Pb(Mg0.2333Nb0.4667Ti0.3)O3 by measurement -> elastic constant C33 120 GPa